When Nd2GeO5 (at 589 nm, least principal value) is measured, the refractive index is 1.939. When Pb8OCl6(As2O5)2 (P21/c, at 589 nm, gebhardite, greatest principal value) is measured, the refractive index is 2.12. When TiO2 (P42/mnm, at 589 nm, rutile, synthetic, greatest principal value) is measured, the refractive index is 2.903. When RbCr(SO4)2(H2O)12 (Pa-3, at 589 nm, alum) is measured, the refractive index is 1.4815. Researchers measured Al2O3 (film, at 636 nm) and found that its refractive index is 1.73. When ThO2 (at 2000 nm, thin-film databook value) is measured, the refractive index is 1.75. When CuAl6(PO4)4(OH)8(H2O)4 (P-1, at 589 nm, turquoise, greatest principal value) is measured, the refractive index is 1.65. When Ba2NaNb5O15 (at 532.1 nm, orthorhombic, middle principal value, 298 K) is measured, the refractive index is 2.3655. Researchers measured S (at 589 nm, sulphur, middle principal value) and found that its refractive index is 2.038. When ZnS (polycrystal, at 10000 nm) is measured, the refractive index is 2.1986. When RbTiOAsO4 (at 633 nm, middle principal value) is measured, the refractive index is 1.8379. When FeAsO4(H2O)2 (at 589 nm, scorodite, natural crystal, Durango, Mexico, greatest principal value) is measured, the refractive index is 1.814. Researchers measured BaB2O4 (at 1064 nm, in the basal plane) and found that its refractive index is 1.6544. Researchers measured MgS (long-wavelength limit, n infinity) and found that its refractive index is 2.084. When Ba0.6Sr0.4TiO3 (film, at 800 nm, Mn-doped) is measured, the refractive index is 2.25. When Be3Al2Si6O18 (at 589 nm, beryl, natural deep violet-red gem, Utah, in the basal plane) is measured, the refractive index is 1.574. Researchers measured Y3Fe5O12 (at 1310 nm, garnet) and found that its refractive index is 2.2. Researchers measured MoO3 (Pnma, film, at 500 nm, α, orthorhombic, polycrystalline, annealed in oxygen at 673 K) and found that its refractive index is 2.08. When GaAs (F-43m, zincblende, approximate, at 1.3-1.6 um wavelength) is measured, the refractive index is 3.4. Researchers measured Mg3B7O13Cl (at 589 nm, boracite, orthorhombic (below 265 C), middle principal value) and found that its refractive index is 1.667. Researchers measured NaAlSi2O6 (at 589 nm, jadeite, middle principal value) and found that its refractive index is 1.663. Researchers measured InAs (at 413.3 nm) and found that its refractive index is 3.2. Researchers measured Al2O3 (within 550-650 nm, along c) and found that its refractive index is 1.76. When Si3N4 (amorphous, film, at 248 nm) is measured, the refractive index is 2.28. When (NH4)2SO4 (at 670.8 nm, mascagnite, middle principal value) is measured, the refractive index is 1.5199. Researchers measured Y3Al5O12 (Nd-doped) and found that its refractive index is 1.823. When B (film, at 1000 nm) is measured, the refractive index is 3.3. When Au (at 4762 nm) is measured, the refractive index is 4.2. Researchers measured Ca(UO2)2(AsO4)2(H2O)8 (at 589 nm, uranospinite, tetragonal variety, along c) and found that its refractive index is 1.56. When SiO2 (at 630 nm, quartz, along c) is measured, the refractive index is 1.555. Researchers measured SiO2 (amorphous, 298 K) and found that its refractive index is 1.46. When ZnS (at 589 nm, sphalerite) is measured, the refractive index is 2.369.